## Si (labelled D (electron trap), implanted impurity, for Ta)
Lab-measured results
defect level above the valence band: 0.4 eV

## Ge (deep acceptor, for Mn)
Lab-measured results
defect level above the valence band: 0.16 eV

## Ge (single acceptor, substitutional, 0/-, for Ni)
Lab-measured results
defect level above the valence band: 0.223 eV

## GaAs (acceptor, for Be)
Lab-measured results
defect level above the valence band: 0.03 eV

## Si (electron-irradiated p-type Cz, annealed at 200 C, for interstitial boron-substitutional carbon complex)
Lab-measured results
defect level above the valence band: 0.29 eV

## GaAs (acceptor, substitutional on Ga site, deeper of two levels, for Fe)
Lab-measured results
defect level above the valence band: 0.5 eV

## Si (bistable, second of two listed levels, for interstitial Cu-substitutional Au pair)
Lab-measured results
defect level above the valence band: 0.32 eV

## GaAs (for Ga antisite)
Lab-measured results
defect level above the valence band: 0.23 eV

## Ge (acceptor, substitutional, ionization energy, for Ga)
Lab-measured results
defect level above the valence band: 0.011 eV

## Si (donor, substitutional Au, interstitial Fe, for Au-Fe pair)
Lab-measured results
defect level above the valence band: 0.43 eV

## GaAs (acceptor, complex center, for Si complex)
Lab-measured results
defect level above the valence band: 0.1 eV

## Ge (acceptor, second of two levels, for Zn)
Lab-measured results
defect level above the valence band: 0.09 eV

## Si (acceptor, for In, 300 K)
Lab-measured results
defect level above the valence band: 0.16 eV

## Si (X-center, both substitutional, for In-C pair)
Lab-measured results
defect level above the valence band: 0.1128 eV

## Ge (for Ni)
Lab-measured results
defect level above the valence band: 0.22 eV

## Si (acceptor, thermal ionization energy, for Al)
Lab-measured results
defect level above the valence band: 0.067 eV

## Ge (double acceptor, first level, for Zn)
Lab-measured results
defect level above the valence band: 0.035 eV

## Ge (acceptor, 0/-, substitutional, for Ag)
Lab-measured results
defect level above the valence band: 0.116 eV

## Si (donor, 0/+, thermal activation energy, for Au)
Lab-measured results
defect level above the valence band: 0.343 eV

## Si (labelled D (electron trap), implanted impurity, for K)
Lab-measured results
defect level above the valence band: 0.35 eV

## SiC (P63mc, 4H, acceptor, deep boron level, for B)
Lab-measured results
defect level above the valence band: 0.65 eV

## Si (interstitial, for C)
Lab-measured results
defect level above the valence band: 0.27 eV

## Si (acceptor, approximate value, for B)
Lab-measured results
defect level above the valence band: 0.05 eV

## GaAs (acceptor, neutral to singly ionized (0/-), substitutional Ga site, for Mn)
Lab-measured results
defect level above the valence band: 0.11 eV

## Ge (acceptor, second of three levels, for Cu)
Lab-measured results
defect level above the valence band: 0.33 eV

## GaP (F-43m, zincblende, acceptor, P site, for C)
Lab-measured results
defect level above the valence band: 0.0543 eV

## Si (acceptor, for Ga, 77 K)
Lab-measured results
defect level above the valence band: 0.075 eV

## Si (acceptor (-/2-), for Zn)
Lab-measured results
defect level above the valence band: 0.55 eV

## SiC (4H, acceptor, B on Si site, for B)
Lab-measured results
defect level above the valence band: 0.35 eV

## ZnSe (optical threshold, valence band to emptied Mn level, for Mn, 298 K)
Lab-measured results
defect level above the valence band: 0.65 eV

## GaAs (acceptor, for Mn)
Lab-measured results
defect level above the valence band: 0.11232 eV

## GaAs (acceptor, 0/-, Ga site, for Cr)
Lab-measured results
defect level above the valence band: 0.76 eV